Q: What refractive index has been measured for Al2O3 (at 630 nm, along c)?
A: 1.8.

Task: give the experimental result for Tl2Mn(SO4)2(H2O)6 (P21/c, at 670.8 nm, schönite type, least principal value, 298 K).
Answer: refractive index 1.6

Task: give the experimental result for TiO2 (Pbca, at 589 nm, brookite, single value listed).
Answer: refractive index 2.6

Q: What refractive index has been measured for PbU7O22(H2O)12 (at 589 nm, vandendriesscheite, least principal value)?
A: 1.8.

Q: What refractive index has been measured for PbS2O6(H2O)4 (at 672 nm, rhombohedral, along c)?
A: 1.6.

Q: What refractive index has been measured for SeCl4 (at 589 nm, 298 K)?
A: 1.8.

Q: What refractive index has been measured for CaFe2Si3O9 (at 589 nm, greatest principal value)?
A: 1.7.

Q: What refractive index has been measured for K4Ca(Si2O5)3 (at 589 nm, middle principal value)?
A: 1.5.